Task: give the experimental result for FeSbO4 (P42/mnm, rutile type).
Answer: unit cell a = 4.62 Å

Q: What unit cell has been measured for MgFe2O4?
A: a = 8.38 Å.

Q: What unit cell has been measured for Na0.55K4.21Ca1.49Ba0.43(H2O)22.74Si22.69Al9.31O64 (merlinoite (MER))?
A: a = 14.116 Å, b = 14.229 Å, c = 9.946 Å.

Task: give the experimental result for AlP (F-43m, zincblende, 300 K).
Answer: unit cell a = 5.467 Å

Task: give the experimental result for FeO(OH) (lepidocrocite, Amam setting).
Answer: unit cell a = 3.87 Å, b = 12.51 Å, c = 3.06 Å

Task: give the experimental result for SrRh4Sb11Sn (Im-3, filled skutterudite).
Answer: unit cell a = 9.236 Å

Q: What unit cell has been measured for La0.65Ca1.03Mg1.32Ni9 (R-3m, PuNi3 type)?
A: a = 4.952 Å, c = 23.907 Å.

Task: give the experimental result for CuAl6(PO4)4(OH)8(H2O)4 (turquoise).
Answer: unit cell a = 7.41 Å, b = 7.633 Å, c = 9.904 Å

Q: What unit cell has been measured for Pb25.7Sn8.3Mn3.4Sb6.4S56.2 (ramosite, pseudo-tetragonal subcell, monoclinic)?
A: a = 5.82 Å, b = 5.92 Å, c = 17.65 Å.

Task: give the experimental result for La0.95Ca0.05MnO3 (orthorhombic perovskite, Pnma, 4.2 K).
Answer: unit cell a = 5.673 Å, b = 7.676 Å, c = 5.528 Å

Task: give the experimental result for Ti4AlN3.
Answer: unit cell a = 2.99 Å, c = 23.37 Å

Task: give the experimental result for Au3Lu3Sb4 (I-43d, Au3Y3Sb4 type).
Answer: unit cell a = 9.723 Å